{"formula": "Na (Im-3m, bcc, 298 K)", "source": "experimental", "heat capacity [J/(mol K)]": 28.1}
{"formula": "SiC (F-43m, 3C, 300 K)", "source": "experimental", "heat capacity [J/(mol K)]": 27.09}